Reported measurements

compound, source, density [g/cm³]
"Ge7Sb2Te10 (cubic, quenched metastable high-temperature phase)", experimental, 6.262
CaAl2Si2O8 (298 K), experimental, 2.76
Nb3B2, experimental, 7.906
"Cu (polycrystal, drawn, 98.82% Cu)", experimental, 8.933
"NaCl (solid at melting point, 1077 K)", experimental, 1.904
"V2PC (P63/mmc, theoretical density from lattice parameters)", experimental, 5.38
"CuSO4(H2O)5 (chalcanthite, 298 K)", experimental, 2.289
"FeCO3 (siderite, given as specific gravity)", experimental, 3.96
"Al2O3 (ceramic, typical value)", experimental, 3.9
(ZrO2)0.7199(Gd2O3)0.2801, experimental, 6.9058
Lu2O3, experimental, 9.42
"K2.4Ga2.4Si1.6Se8 (tetragonal, calculated from X-ray cell)", experimental, 3.746
"Cu2GeS3 (diamond type, calculated from lattice constant)", experimental, 4.39
"Dy2O3 (cubic, theoretical density)", experimental, 8.17
"KHF2 (α, relative density)", experimental, 2.37
"CaAl2Si7O18(H2O)7 (stellerite, specific gravity of mineral)", experimental, 2.12
"Fe2(TeO3)3(H2O)2 (P-1, emmonsite, measured specific gravity)", experimental, 4.549
"BN (hexagonal, specific gravity)", experimental, 2.29
"SnO2 (P42/mnm, rutile)", experimental, 6.99
Hg4O3Cl2, experimental, 7.93
Na8Eu2(Si2S6)2 (monoclinic), experimental, 2.823
LaC2 (293 K), experimental, 5.35
"Al2Si2O5(OH)4 (nacrite, approximate, specific gravity)", experimental, 2.5
NaMg3Al6(BO3)3Si6O18(OH)4 (dravite (tourmaline)), experimental, 3.013